{"formula": "NH4H2PO4 (SO4 doped, for H)", "source": "measured", "activation energy of ionic conduction [eV]": 0.47}
{"formula": "LiI(H2O) (polycrystal, for Li, 298 to 393 K)", "source": "measured", "activation energy of ionic conduction [eV]": 0.6}
{"formula": "NaCl (extrinsic, doped with 27 ppm molar SrCl2, for Na)", "source": "measured", "activation energy of ionic conduction [eV]": 0.72}
{"formula": "Bi2V0.9Cu0.1O5.35 (for O)", "source": "measured", "activation energy of ionic conduction [eV]": 0.47}
{"formula": "HUO2PO4(H2O)4 (for H, 275 to 320 K)", "source": "measured", "activation energy of ionic conduction [eV]": 0.35}
{"formula": "CdF2 (Na-doped, extrinsic, association region, for F)", "source": "measured", "activation energy of ionic conduction [eV]": 0.68}
{"formula": "H2O (film, hexagonal ice, dc conductivity of polycrystalline film, above about 200 K, for H)", "source": "measured", "activation energy of ionic conduction [eV]": 0.95}
{"formula": "TlCl (from fit of sigma times T, 598 to 653 K)", "source": "measured", "activation energy of ionic conduction [eV]": 0.8}
{"formula": "CuI (α, for Cu)", "source": "measured", "activation energy of ionic conduction [eV]": 0.19}
{"formula": "Th0.97Ca0.03O1.97 (ceramic, fluorite, total conductivity in air, above 1100 C, for O)", "source": "measured", "activation energy of ionic conduction [eV]": 1.1}
{"formula": "RbAg4I5 (for Ag)", "source": "measured", "activation energy of ionic conduction [eV]": 0.07}
{"formula": "Li5La3Bi2O12 (for Li)", "source": "measured", "activation energy of ionic conduction [eV]": 0.4}
{"formula": "Li14Zn(GeO4)4 (ceramic, Lisicon, for Li)", "source": "measured", "activation energy of ionic conduction [eV]": 0.4}
{"formula": "CsBr (748 to 863 K)", "source": "measured", "activation energy of ionic conduction [eV]": 1.4}
{"formula": "KI (intrinsic)", "source": "measured", "activation energy of ionic conduction [eV]": 1.8}
{"formula": "RbBr (from fit of sigma, not sigma T, 873 to 954 K)", "source": "measured", "activation energy of ionic conduction [eV]": 2}
{"formula": "Al2O3 (extrinsic, Mg-doped, mobility enthalpy, Al interstitials assumed carriers, for Al, in the basal plane)", "source": "measured", "activation energy of ionic conduction [eV]": 4.4}
{"formula": "NaAl11O17 (β-Al2O3 type, grossly non-stoichiometric with excess Na2O, approximate value, for Na)", "source": "measured", "activation energy of ionic conduction [eV]": 0.17}
{"formula": "AgBr (intrinsic)", "source": "measured", "activation energy of ionic conduction [eV]": 0.79}
{"formula": "Li5La3Ta2O12 (for Li)", "source": "measured", "activation energy of ionic conduction [eV]": 0.57}
{"formula": "KCl (extrinsic)", "source": "measured", "activation energy of ionic conduction [eV]": 0.51}
{"formula": "Th0.92Yb0.16O2.08 (for O)", "source": "measured", "activation energy of ionic conduction [eV]": 1.1}